Experimental results

Sm2GeSe5 by measurement -> band gap 1.98 eV
SnO2 (n-type) by measurement -> band gap 3.6 eV